Task: give the experimental result for Bi0.67Ba0.33Fe0.67Ti0.33O3 (ceramic, average breakdown strength).
Answer: breakdown field 230 kV/cm